Experimental results

In the laboratory, BaF2 (at 577 nm, 293 K) shows a refractive index of 1.5. According to lab measurements, Na(NH4)H(PO4)(H2O)4 (at 589 nm, triclinic, least principal value) has a refractive index of 1.4. According to lab measurements, GaP (polycrystal, at 620 nm, Se- or Te-doped, n~1e18 cm-3, 87 K) has a refractive index of 3.3. In the laboratory, (CaO)4(Al2O3)3(H2O)3 (at 589 nm, orthorhombic, mean index) shows a refractive index of 1.6. According to lab measurements, CaCO3 (P63/mmc, at 589 nm, vaterite, along c) has a refractive index of 1.6. According to lab measurements, Mg3Si2O5(OH)4 (at 589 nm, clinochrysotile, least principal value) has a refractive index of 1.6. According to lab measurements, As10Se90 (amorphous, at 5000 nm) has a refractive index of 2.5. According to lab measurements, Nb0.67Ti0.33 (at 3000 nm, annealed 7 h at 1200 C) has a refractive index of 6.1. In the laboratory, CaSiO3 (film, at 440 nm) shows a refractive index of 1.7. In the laboratory, Cs2Cu(SO4)2(H2O)6 (at 589 nm, least principal value, 298 K) shows a refractive index of 1.5. In the laboratory, Al(SO4)F(H2O)5 (Pbca, at 589 nm, khademite, greatest principal value) shows a refractive index of 1.5. In the laboratory, InAs (at 10000 nm) shows a refractive index of 3.3. According to lab measurements, Sb2O3 (at 589 nm, senarmontite) has a refractive index of 2.1. In the laboratory, Mn4AsO4(OH)5 (at 589 nm, greatest principal value) shows a refractive index of 1.8. According to lab measurements, Al2Si2O5(OH)4 (at 589 nm, kaolinite, least principal value) has a refractive index of 1.6. According to lab measurements, Mg2Cl(OH)3(H2O)4 (at 589 nm, korshunovskite, least principal value) has a refractive index of 1.5. According to lab measurements, AlAs0.56Sb0.44 (film, at 1550 nm, lattice-matched to InP) has a refractive index of 3. According to lab measurements, PbNb2O6 (at 589 nm, changbaiite (trigonal), along c) has a refractive index of 2.5. According to lab measurements, K (at 488 nm) has a refractive index of 0.045. According to lab measurements, K2Ca(CO3)2 (at 589 nm, fairchildite, along c) has a refractive index of 1.5. According to lab measurements, CsGd(SO4)2(H2O)4 (P21/c, at 665 nm, middle principal value) has a refractive index of 1.5. In the laboratory, Na4CaAl12(PO4)8(OH)18(H2O)6 (at 589 nm, wardite, natural crystal, Montebras, along c) shows a refractive index of 1.6. According to lab measurements, S (at 589 nm, greatest principal value, 298 K) has a refractive index of 2.2. According to lab measurements, Al2O3 (R-3c, at 400 nm, sapphire, along c) has a refractive index of 1.8.